FeSO4(H2O)5 (at 589 nm, siderotil, middle principal value) | measured | refractive index 1.536
Ru (at 590 nm, in the basal plane) | measured | refractive index 4.21
Al (film, at 950 nm, evaporated mirror coating) | measured | refractive index 1.75
AlSb (near band gap, long-wavelength side, 300 K) | measured | refractive index 3.4
Sr0.6Ba0.4Nb2O6 (at 514.5 nm, tungsten bronze, in the basal plane) | measured | refractive index 2.36
Mn5(AsO4)2(OH)4 (arsenoklasite, natural mineral) | measured | refractive index 1.81
ZrSiO4 (at 589 nm, zircon, approximate, natural mineral, in the basal plane) | measured | refractive index 1.923
CaTiSiO5 (C2/c, at 656.3 nm, titanite, greatest principal value) | measured | refractive index 1.9933
SnO2 (P42/mnm, at 589 nm, cassiterite, along c) | measured | refractive index 2.1
LiAlSi4O10 (at 589 nm, petalite, anisotropic crystal) | measured | refractive index 1.51
Mn4Zn3(CO3)2(OH)10 (C2/c, at 589 nm, loseyite, natural mineral, minor Mg substitution, middle principal value) | measured | refractive index 1.648
(VO)2H2(SO4)3(H2O)15 (at 589 nm, minasragrite, middle principal value) | measured | refractive index 1.525